composition, source, zone-centre LO phonon [cm⁻¹]
"ZnO (powder, wurtzite, E1, 298 K)", experimental, 588
"CdTe (F-43m, zincblende, 298 K)", experimental, 167
SrSe, experimental, 201
"AlN (P63mc, wurtzite, A1)", experimental, 910
"LiCl (Fm-3m, NaCl type)", experimental, 398
"InN (P63mc, film, wurtzite, E1; n-type sample, possibly plasmon-coupled)", experimental, 593
RbI, experimental, 101
GaP (ZnS structure), experimental, 401
LiF, experimental, 637
CdS (film), experimental, 309
"RbI (Fm-3m, NaCl structure)", experimental, 106
"SrCl2 (Fm-3m, fluorite)", experimental, 228
Si (298 K), experimental, 521
"CdS0.77Se0.23 (E1, upper of two modes, in the basal plane)", experimental, 302
"Al0.15Ga0.85N (film, A1, along c)", experimental, 762.1
"GaN (P63mc, wurtzite, A1, 10 K)", experimental, 739.3
"CdF2 (Fm-3m, fluorite, 100 K)", experimental, 410
AlAs (zincblende), experimental, 402
"InN (P63mc, wurtzite, A1, 647 nm excitation, 300 K)", experimental, 592
Si (300 K), experimental, 518
"In0.53Ga0.47As (F-43m, polycrystal, zincblende, GaAs-type mode, 298 K)", experimental, 271
"Ge (non-irradiated surface, 293 K)", experimental, 300
"ZnSe (cubic, 298 K)", experimental, 253
"ZnO (P63mc, film, wurtzite, E1)", experimental, 589